Laboratory data

Task: give the experimental result for Fe (isotropic aggregate, 293 K).
Answer: Young's modulus 211 GPa

Task: give the experimental result for Pt0.678Rh0.322 (20 wt% Rh, 673 K).
Answer: Young's modulus 224.7 GPa

Q: What Young's modulus has been measured for BaTiO3 (1/s11 at constant field, perpendicular to poling axis)?
A: 124 GPa.

Task: give the experimental result for HfB2 (hexagonal).
Answer: Young's modulus 480 GPa

Task: give the experimental result for Pt0.798Ir0.202 (673 K).
Answer: Young's modulus 214.3 GPa

Task: give the experimental result for Y.
Answer: Young's modulus 64.8 GPa

Task: give the experimental result for ZrO2 (ceramic).
Answer: Young's modulus 210 GPa

Task: give the experimental result for Mg (P63/mmc, polycrystal, hcp, dynamic, 99.98% purity, 293 K).
Answer: Young's modulus 44 GPa

Q: What Young's modulus has been measured for V?
A: 132.39 GPa.

Q: What Young's modulus has been measured for Si (whisker, along its axis, 298 K)?
A: 182 GPa.

Q: What Young's modulus has been measured for MgAl2O4 (Fd-3m, ceramic, spinel, approximate, spark plasma sintered at 1350 °C, >99.9% dense)?
A: 272 GPa.

Q: What Young's modulus has been measured for Co77.5Si12.5B10 (amorphous)?
A: 190 GPa.

Q: What Young's modulus has been measured for B?
A: 410 GPa.

Task: give the experimental result for Fe80B20 (amorphous, 295 K).
Answer: Young's modulus 166 GPa

Q: What Young's modulus has been measured for BiCuSeO (tetragonal, ZrSiCuAs type)?
A: 76.5 GPa.

Q: What Young's modulus has been measured for Al2O3 (298 K)?
A: 325 GPa.

Q: What Young's modulus has been measured for ZnSe?
A: 70.97 GPa.

Task: give the experimental result for Fe0.938Si0.062 (3.2% Si by weight, along [111]).
Answer: Young's modulus 255 GPa

Q: What Young's modulus has been measured for Cu (along [110])?
A: 120 GPa.

Q: What Young's modulus has been measured for Zn (polycrystal, 298 K)?
A: 102 GPa.

Q: What Young's modulus has been measured for Na?
A: 6.8 GPa.

Task: give the experimental result for BN (ceramic, hot-pressed, parallel orientation, 973 K).
Answer: Young's modulus 10.6 GPa

Q: What Young's modulus has been measured for Al (473 K)?
A: 60.8 GPa.

Task: give the experimental result for Cu (polycrystal, commercial purity C11000, 75 K).
Answer: Young's modulus 117 GPa

Q: What Young's modulus has been measured for Mg2Al4Si5O18 (ceramic, cordierite, commercial sintered ceramic)?
A: 132 GPa.

Task: give the experimental result for Al2O3 (ceramic, 99.5% Al2O3, below 0.5% porosity).
Answer: Young's modulus 400 GPa

Task: give the experimental result for Sn.
Answer: Young's modulus 47 GPa

Q: What Young's modulus has been measured for GaN (P63mc, wurtzite)?
A: 287 GPa.

Q: What Young's modulus has been measured for Pd (unannealed, 283 K)?
A: 100.9 GPa.

Task: give the experimental result for Al (approximate, rounded average value).
Answer: Young's modulus 70 GPa

Task: give the experimental result for Au.
Answer: Young's modulus 72.6 GPa

Task: give the experimental result for Si3N4 (amorphous, film, PECVD, 303 K).
Answer: Young's modulus 140 GPa